Measured properties

Measurements on CaFCl (P4/nmm, PbFCl type) yield a unit cell of a = 3.9 Å.

By experiment, one obtains for S4N4HSnCl5(H2O) a unit cell of a = 9.084 Å, b = 23.758 Å, c = 6.587 Å.

By experiment, one obtains for KOH (Fm-3m, NaCl structure, high-temperature form, above 248 C) a unit cell of a = 5.78 Å.

By experiment, one obtains for SnSSe (P-3m1, CdI2 type (C6)) a unit cell of a = 3.723 Å.

Measurements on Hg0.088Sn0.912 (orthorhombically distorted γ) yield a unit cell of a = 5.559 Å, b = 3.202 Å, c = 2.987 Å.

By experiment, one obtains for Cd2Sb2Se3Te2 (cubic) a unit cell of a = 6.62 Å.

By experiment, one obtains for BeAl2(PO4)2(OH)2(H2O)5 (brandãoite, triclinic) a unit cell of a = 6.1 Å, b = 8.616 Å, c = 10.261 Å.

By experiment, one obtains for TaSe2 (4Ha) a unit cell of c = 25.399 Å.

Measurements on Nb3Rh (Pm-3n, A15) yield a unit cell of a = 5.115 Å.

Measurements on LaNbO4 (fergusonite) yield a unit cell of a = 5.56 Å, b = 11.54 Å, c = 5.2 Å.

By experiment, one obtains for NH4MnCl3 (low-temperature orthorhombic distorted perovskite, 4.2 K) a unit cell of a = 7.05 Å, b = 7.05 Å, c = 10.23 Å.

By experiment, one obtains for KFe2(PO4)2 a unit cell of a = 9.127 Å, b = 10.032 Å, c = 7.846 Å.

By experiment, one obtains for K2Au2Ge2Se6 (monoclinic) a unit cell of a = 10.633 Å, b = 11.127 Å, c = 11.303 Å.

By experiment, one obtains for MnKP3O9 (P-6c2, benitoite type) a unit cell of a = 6.686 Å, c = 9.958 Å.

By experiment, one obtains for K2Mg(SO4)2(H2O)6 (picromerite) a unit cell of a = 9.096 Å, b = 12.254 Å, c = 6.128 Å.

Measurements on Li0.24PbTiS3 (lithium-intercalated PbTiS3, monoclinic) yield a unit cell of a = 5.82 Å, b = 5.75 Å, c = 23.84 Å.

By experiment, one obtains for PbSO3 (orthorhombic) a unit cell of c = 6.816 Å.

By experiment, one obtains for MgHo4S7 (Y5S7 type) a unit cell of a = 12.61 Å, b = 3.78 Å, c = 11.42 Å.

By experiment, one obtains for YbCo2Ga8 (CeFe2Al8 type) a unit cell of a = 12.402 Å, b = 14.422 Å, c = 3.985 Å.

By experiment, one obtains for AlB12 (P43212, α) a unit cell of c = 14.27 Å.

By experiment, one obtains for Ca3Ga4O9 a unit cell of a = 14.358 Å, b = 16.825 Å, c = 5.321 Å.

Measurements on Ca14Si24O58(OH)8(H2O)2 (truscottite, natural specimen) yield a unit cell of a = 9.72 Å, c = 18.71 Å.

Measurements on Ba3Sc4O9 yield a unit cell of a = 5.783 Å, c = 23.69 Å.

By experiment, one obtains for Cs2MoOS3 a unit cell of a = 9.771 Å, b = 7.242 Å.

By experiment, one obtains for Nb (298 K) a unit cell of a = 3.299 Å.

By experiment, one obtains for PuB66 (cubic) a unit cell of a = 23.43 Å.

Measurements on Pd3B (cementite type) yield a unit cell of a = 4.852 Å, b = 5.463 Å, c = 7.567 Å.

By experiment, one obtains for Ni (Fm-3m, fcc) a unit cell of a = 3.517 Å.

By experiment, one obtains for Rb3Fe2S4 a unit cell of a = 7.407 Å, b = 11.141 Å, c = 11.997 Å.

Measurements on MnPO4 (purpurite) yield a unit cell of a = 4.76 Å, b = 9.68 Å, c = 5.819 Å.

By experiment, one obtains for GaAs (300 K) a unit cell of a = 5.652 Å.

Measurements on Cu0.5Ni1.25Sn1.25S4 yield a unit cell of a = 10.31 Å.